Values from experiment

| formula | formation enthalpy [kcal/mol], experimental |
|---|---|
| PbTe (298 K) | -16.4 |
| Na2SO3 (291 K) | -261.2 |